| formula | highest zone-centre phonon [cm⁻¹], measured |
|---|---|
| LiMn2O4 (Fd-3m, film, spinel, highest Raman-active mode; infrared modes not listed) | 625 |